Experimental results

Experiments find that Ge (film, infrared, 1.8-20 um region) has a refractive index of 4.

Experiment gives HKMg2B12O16(OH)10(H2O)4 (C2/c, at 589 nm, kaliborite, middle principal value) a refractive index of 1.527.

Experiments find that As4S4 (P21/c, at 671 nm, realgar, greatest principal value) has a refractive index of 2.61.

Experiments find that ZnS (film, approximate, at midpoint of transparency range) has a refractive index of 2.3.

Experiment gives CuSO4(H2O)5 (at 589 nm, chalcanthite, mean index) a refractive index of 1.53.

Experiments find that (NH4)2Mg(CrO4)2(H2O)6 (at 480 nm, monoclinic, middle principal value) has a refractive index of 1.6602.

Experiments find that SiO2 (amorphous, at 610 nm, fused quartz, 298 K) has a refractive index of 1.456.

Experiment gives Mg5(SiO4)2F2 (at 589 nm, chondrodite, least principal value) a refractive index of 1.604.

Experiments find that PbO (P4/nmm, litharge, average over directions) has a refractive index of 2.61.

Experiment gives NaBr (extrapolated to infinite wavelength) a refractive index of 1.613.

Experiments find that CaSiO3 (at 589 nm, parawollastonite (wollastonite-2M, monoclinic), greatest principal value) has a refractive index of 1.632.

Experiments find that Mg6Mn2(CO3)(OH)16(H2O)4 (at 589 nm, desautelsite, along c) has a refractive index of 1.547.

Experiment gives InP (at 620 nm, 298 K) a refractive index of 3.43.

Experiment gives Fe2SiO4 (Pnma, at 589 nm, fayalite, natural crystal, about 98 mol% (Fe,Mn)2SiO4, least principal value) a refractive index of 1.8236.

Experiment gives NiSO4(H2O)6 (at 486 nm, retgersite (tetragonal, α), in the basal plane) a refractive index of 1.5173.

Experiment gives Na3.4Ca0.6Al3.45Si8.55O24.15Cl0.85 (at 600 nm, scapolite, natural marialite, in the basal plane) a refractive index of 1.5463.

Experiments find that ZnSe (at 5000 nm) has a refractive index of 2.43.

Experiment gives Cs2Th3F14 (at 589 nm, greatest principal value) a refractive index of 1.526.

Experiment gives Mn3Al2(SiO4)3 (at 589 nm, spessartite garnet, natural gem mineral) a refractive index of 1.8.

Experiment gives YAlO3 (Ce-doped) a refractive index of 1.93.

Experiment gives S (at 589 nm, rhombic α, greatest principal value, 298 K) a refractive index of 2.2454.

Experiment gives BeSO4(H2O)4 (at 589 nm, along c) a refractive index of 1.4322.

Experiment gives CaCO3(H2O) (monohydrocalcite, along c) a refractive index of 1.543.

Experiments find that ZnK2(SO4)2(H2O)6 (at 589 nm, middle principal value, 298 K) has a refractive index of 1.4833.

Experiments find that VNb2O7 (at 671 nm, least principal value) has a refractive index of 2.22.

Experiment gives Nb (at 632.8 nm) a refractive index of 2.83.

Experiment gives SiC (at 501.7 nm, hexagonal, in the basal plane, 298 K) a refractive index of 2.6837.

Experiment gives Tl2Mn(SeO4)2(H2O)6 (at 589 nm, Tutton's salt, least principal value) a refractive index of 1.6276.

Experiment gives (NH4)3InBr6 a refractive index of 1.76.

Experiment gives KHCO3 (at 589 nm, kalicinite, greatest principal value) a refractive index of 1.573.

Experiment gives CuAl(SO4)2Cl(H2O)14 (P-1, at 589 nm, aubertite, middle principal value) a refractive index of 1.482.

Experiments find that Si3N4 (amorphous, film, LPCVD film) has a refractive index of 2.01.